Reported measurements

Ar (solid, from isobaric specific heat) was studied experimentally, and its vacancy formation energy equals 7.9 kJ/mol. As measured, Al is found to have a vacancy formation energy of 64 kJ/mol.